Reported measurements

Zn (hexagonal) by measurement -> superconducting temperature 0.851 K
H0.08Ta0.92 (cubic, bcc) by measurement -> superconducting temperature 3.26 K
Na2KC60 (Pa-3, sc) by measurement -> superconducting temperature 2.5 K
Rb1.5K1.5C60 (powder, fcc, nominal composition) by measurement -> superconducting temperature 25.1 K
Mo3Re (Pm-3n, A15) by measurement -> superconducting temperature 15 K
Bi2Sr2CaCu2O8 (Bi2212, optimal oxygen doping, non-ideal cation ratio) by measurement -> superconducting temperature 86 K
Nb82Si18 (amorphous) by measurement -> superconducting temperature 4.4 K
Tl2Ba2CaCu2O8 (nominal ideal oxygen content) by measurement -> superconducting temperature 110 K
Br2Mo6S6 (Chevrel, PbMo6S8 type) by measurement -> superconducting temperature 13.8 K
La1.85Sr0.15CuO4 (ceramic) by measurement -> superconducting temperature 31 K
Ta0.3Nb0.3Zr0.1333Hf0.1333Ti0.1333 (Im-3m, bcc) by measurement -> superconducting temperature 7.56 K
Hg (solid, isotopically altered, mean atomic mass 203.4) by measurement -> superconducting temperature 4.146 K
UBe13 (polycrystal, arc cast) by measurement -> superconducting temperature 0.81 K
C (Fd-3m, diamond, heavily B-doped, 8.4e21 B per cm3) by measurement -> superconducting temperature 11.4 K
ScMo6S8 by measurement -> superconducting temperature 2.6 K
UBe13 (cubic) by measurement -> superconducting temperature 0.85 K
Tl2Ba2CuO6 (Tl2201) by measurement -> superconducting temperature 80 K
Hg0.6Pb0.4Ba2Ca2Cu3O8 (tetragonal) by measurement -> superconducting temperature 120 K
Al (crystalline bulk element, uncharged) by measurement -> superconducting temperature 1.17 K
Bi2Sr2Ca2Cu3O10 (polycrystal, Bi-2223, Ag-sheathed powder-in-tube tape) by measurement -> superconducting temperature 110 K
Pb2Sr2La0.5Ca0.5Cu3O8 (Cmmm, highest Tc) by measurement -> superconducting temperature 70 K
Tl2Ba2Ca2Cu3O10 (powder, onset) by measurement -> superconducting temperature 105 K
ZrNCl0.7 (β (SmSI type), approximate value) by measurement -> superconducting temperature 14 K
In0.27Tl0.73 (Im-3m, bcc) by measurement -> superconducting temperature 3.64 K